Measurements on KCa4FSi8O20(H2O)8 (apophyllite, Tl light, sample isotropic in Na light, in the basal plane) yield a refractive index of 1.5438. By experiment, one obtains for Na2SiO3(H2O)6 (at 589 nm, β, least principal value) a refractive index of 1.465.